Values from experiment

Tl2Cu3FeSe4 (at 400 nm, bukovite, R2, higher of two polarisations) by measurement -> reflectance 28.1 %
Cu1.96S (djurleite, in air, visible light, rounded) by measurement -> reflectance 30 %
As (R-3m, at 640 nm, native arsenic, A7 rhombohedral, R2, higher of two polarised values) by measurement -> reflectance 52.6 %
Te (P3121, at 540 nm, trigonal, along c) by measurement -> reflectance 67.5 %